SrTiO3 ((001) face, polished surface, maximum load 500 uN, contact depth about 40 nm) | lab-measured | nanoindentation hardness 14 GPa